BaB2O4 (at 590 nm, trigonal, in the basal plane) by measurement -> refractive index 1.678
MgCrO4(H2O)7 (P212121, at 589 nm, orthorhombic, least principal value) by measurement -> refractive index 1.5211
CaCl2(H2O)6 (P321, at 589 nm, antarcticite, in the basal plane) by measurement -> refractive index 1.55
Ca6Fe2(SO4)2.5(B(OH)4)(OH)12(H2O)25 (at 589 nm, sturmanite) by measurement -> refractive index 1.5
(NH4)3(ClO4)(CrO4) (at 589 nm, middle principal value) by measurement -> refractive index 1.658
Ba2NaNb5O15 (at 532 nm, along b) by measurement -> refractive index 2.37
Cr (at 6890 nm, 298 K) by measurement -> refractive index 8.73
NaYSiO4 (at 589 nm, least principal value) by measurement -> refractive index 1.804
Ca10(PO4)6F2 (P63/m, at 589 nm, fluorapatite, in the basal plane) by measurement -> refractive index 1.632
CdGeAs2 (along c) by measurement -> refractive index 3.59
NiSi (film, at 400 nm, polycrystalline film) by measurement -> refractive index 2.039
LaSc3(BO3)4 (at 1000 nm, along x) by measurement -> refractive index 1.828